Values from experiment

compound & method & melting point [°C] \\
\hline
Be & experiment & 1277 \\
XeO4 (solid) & experiment & -35.9 \\
Li10GeP2S12 (tetragonal, incongruent, approximate) & experiment & 650 \\
CuBiTe2 & experiment & 520 \\
MnGaGe (incongruent (peritectic)) & experiment & 616 \\
Cu (liquidus, 99.95% Cu) & experiment & 1083 \\
RbF & experiment & 792 \\
FeGe2 & experiment & 850 \\
LuBr3 & experiment & 1025 \\
Co4S3 (incongruent (peritectic)) & experiment & 930 \\
CsBO2(H2O)4 (α, congruent) & experiment & 83 \\
Au0.53Cd0.47 (Pm-3m, β′, CsCl type, congruent) & experiment & 629 \\